composition & method & standard entropy [J/(mol K)] \\
\hline
S (α (rhombic), 298 K) & experiment & 31.8 \\
CaTiO3 (perovskite, 298 K) & experiment & 93.63 \\
SiO2 (coesite) & experiment & 40 \\
SnBr4 (298 K) & experiment & 264 \\
Al (298.15 K) & experiment & 28.83 \\
NbCl5 (298 K) & experiment & 210.5 \\
TaF5 (298 K) & experiment & 171.5 \\
P (α-white (cubic), 298 K) & experiment & 42.3 \\
AlCl3 (298.15 K) & experiment & 110.66 \\
Na2CrO4 (298 K) & experiment & 177 \\
Fe4N (cubic, 298 K) & experiment & 155.6 \\
Ir2S3 (orthorhombic) & experiment & 97 \\
BaO (298 K) & experiment & 70.29 \\
H3BO3 & experiment & 88.7 \\
NaIO4 (298.15 K) & experiment & 163 \\
Ga2Te3 (cubic) & experiment & 198 \\
MoO3 (298 K) & experiment & 78 \\
Cs2UO4 (298 K) & experiment & 219.7 \\
Be (hexagonal) & experiment & 10 \\
TlCl (cubic, 298 K) & experiment & 111 \\
Si (298.2 K) & experiment & 18.7 \\
FeS2 (Pnnm, marcasite, 298.15 K) & experiment & 53.9 \\
PbO (yellow, 298.15 K) & experiment & 69.45 \\
FeI2 & experiment & 167.36 \\